{"formula": "Ni (at 589 nm, bulk sample)", "source": "experimental", "extinction coefficient": 3.33}
{"formula": "Ir (at 488 nm)", "source": "experimental", "extinction coefficient": 3.93}
{"formula": "Pt (at 589 nm, bulk metal surface in vacuum)", "source": "experimental", "extinction coefficient": 4.26}
{"formula": "Pt (film, at 700 nm)", "source": "experimental", "extinction coefficient": 5.1}
{"formula": "Cu (film, at 600 nm, evaporated mirror coating)", "source": "experimental", "extinction coefficient": 2.98}
{"formula": "Ag (at 196 nm, bulk sample)", "source": "experimental", "extinction coefficient": 1.01}
{"formula": "Nb (at 546.1 nm)", "source": "experimental", "extinction coefficient": 3.6}
{"formula": "Ti (at 589 nm, 300 K)", "source": "experimental", "extinction coefficient": 2.77}
{"formula": "Si (amorphous, at 206.6 nm, sensitive to preparation and hydrogen content)", "source": "experimental", "extinction coefficient": 2.3}
{"formula": "Au (film, at 1950 nm, 298 K)", "source": "experimental", "extinction coefficient": 10.7}
{"formula": "Cu (film, at 500 nm, evaporated copper)", "source": "experimental", "extinction coefficient": 2.42}
{"formula": "Al (at 1000 nm)", "source": "experimental", "extinction coefficient": 9.3}
{"formula": "Cr (at 400 nm, 298 K)", "source": "experimental", "extinction coefficient": 2.8469}
{"formula": "Ni (at 406 nm)", "source": "experimental", "extinction coefficient": 2.45}
{"formula": "SiC (at 9800 nm, 298 K)", "source": "experimental", "extinction coefficient": 0.01}
{"formula": "C (amorphous, film, at 632 nm, diamond-like carbon, laser-ablated from graphite, 308 nm, 1.25e8 W/cm2)", "source": "experimental", "extinction coefficient": 0.13}
{"formula": "Pt (at 800 nm)", "source": "experimental", "extinction coefficient": 5}
{"formula": "Ag (film, at 370 nm, thin film deposited in vacuum)", "source": "experimental", "extinction coefficient": 1.7}
{"formula": "VO2 (film, at 1500 nm, monoclinic, semiconducting phase, CVD at 550 °C, 0.6 L/min O2, 298 K)", "source": "experimental", "extinction coefficient": 0.757}
{"formula": "Ni (at 10600 nm, 298 K)", "source": "experimental", "extinction coefficient": 39.2}
{"formula": "Cu (at 650 nm, bulk)", "source": "experimental", "extinction coefficient": 3.9104}
{"formula": "Ni (film, at 589 nm, electrolytically deposited)", "source": "experimental", "extinction coefficient": 3.42}
{"formula": "MoSe2 (P63/mmc, at 590 nm, 2H)", "source": "experimental", "extinction coefficient": 1.47}
{"formula": "CdTe (at 253 nm)", "source": "experimental", "extinction coefficient": 2.04}